Reported measurements

According to lab measurements, BaB2O4 (β, r22) has a Pockels coefficient of 2.2 pm/V.
According to lab measurements, SiO2 (r41, unclamped) has a Pockels coefficient of 0.2 pm/V.
In the laboratory, GaP (r41, unclamped) shows a Pockels coefficient of -0.76 pm/V.
In the laboratory, KH2PO4 (at 600 nm, r63) shows a Pockels coefficient of -10.5 pm/V.
According to lab measurements, NH4H2AsO4 (at 550 nm, r63, unclamped) has a Pockels coefficient of 9.2 pm/V.
According to lab measurements, ZnS (at 600 nm) has a Pockels coefficient of 2.1 pm/V.
In the laboratory, LiNbO3 (trigonal, r13, 5% Mg-doped) shows a Pockels coefficient of 11.2 pm/V.
According to lab measurements, Ba2NaNb5O15 (at 633 nm, r13, unclamped (low frequency)) has a Pockels coefficient of 15 pm/V.
In the laboratory, SiO2 (at 630 nm, point group 32, r41) shows a Pockels coefficient of 0.2 pm/V.
According to lab measurements, RbTiOPO4 (orthorhombic, r13, unclamped) has a Pockels coefficient of 9.7 pm/V.
In the laboratory, LiNbO3 (r33, approximate) shows a Pockels coefficient of 28 pm/V.
In the laboratory, ZnS (at 500 nm, cubic -43m, r41) shows a Pockels coefficient of 1.81 pm/V.
According to lab measurements, KH2PO4 (at 500 nm, tetragonal, r63) has a Pockels coefficient of 9.5 pm/V.
In the laboratory, Pb0.93La0.07(Zr0.62Ti0.38)0.9825O3 (ceramic, effective r_c = (n3/n1)^3 r33 - r13, unclamped, poled) shows a Pockels coefficient of 443 pm/V.
In the laboratory, GaP (at 560 nm, cubic (-43m), r41) shows a Pockels coefficient of -1.07 pm/V.
In the laboratory, ZnTe (F-43m, zincblende, r41) shows a Pockels coefficient of 4 pm/V.